Laboratory data

composition	vacancy migration energy (experimental) [eV]
LiF (cation vacancy, for Li)	0.73
Si (approximate, single vacancy)	0.3
NaCl (for Cl)	0.77
Mg (wires cold-worked at -79 C, recovery near room temperature assigned to single vacancies)	0.52
CeO2 (for Ce)	2.3
NaCl (cation vacancy, extrinsic region, early measurement, for Na)	0.77
BaF2 (free vacancy, for F)	0.62
Au	0.82
Ge (neutral vacancy, p-type or intrinsic)	0.52
NaCl (cation vacancy, for Na)	0.66
KCl (from doped material, for Cl)	0.9
NaF (cation vacancy, for Na)	0.86